SrCu2O2 (p-type) by measurement -> band gap 3.2 eV
GaN (approximate, 298 K) by measurement -> band gap 3.45 eV
Fe2O3 (R-3c, hematite, approximate) by measurement -> band gap 2.1 eV
CdTe (direct, approximate) by measurement -> band gap 1.45 eV
MnO by measurement -> band gap 4.0 eV
ZrO2 by measurement -> band gap 5.83 eV
WO3 by measurement -> band gap 2.5 eV
Cu2ZnGeS4 (I-42m, stannite, direct, 300 K) by measurement -> band gap 2.25 eV
GaSb (F-43m, zincblende, direct, extrapolated to 0 K, electroreflectance, 0 K) by measurement -> band gap 0.82 eV
InAs (F-43m, zincblende, 300 K) by measurement -> band gap 0.4 eV
SnTe by measurement -> band gap 0.3 eV
AgGaS2 (I-42d, direct, absorption, 300 K) by measurement -> band gap 2.64 eV